Values from experiment

Experiments find that BeCl2 (α, 298 K) has a heat capacity of 15.5 cal/(mol K).
Experiment gives Fe2SiO4 (298 K) a heat capacity of 31.75 cal/(mol K).
Experiments find that Fe3O4 (magnetite, 298 K) has a heat capacity of 35.19 cal/(mol K).
Experiment gives Lu (P63/mmc, hcp, 298 K) a heat capacity of 6.4 cal/(mol K).
Experiments find that TaB2 has a heat capacity of 11.5 cal/(mol K).
Experiment gives NaCl (298 K) a heat capacity of 11.98 cal/(mol K).
Experiments find that Co(NH3)6I3 (298 K) has a heat capacity of 74.3 cal/(mol K).
Experiment gives Bi2S3 (mean over range, 284 to 372 K) a heat capacity of 30.4 cal/(mol K).
Experiments find that Sr2TiO4 (298 K) has a heat capacity of 34.34 cal/(mol K).
Experiments find that ThC1.98 (298.15 K) has a heat capacity of 13.59 cal/(mol K).
Experiment gives Cr (tabulated as Cv, said usable as Cp, 300 K) a heat capacity of 5.8 cal/(mol K).
Experiment gives Mn3C (α, 293 K) a heat capacity of 22.33 cal/(mol K).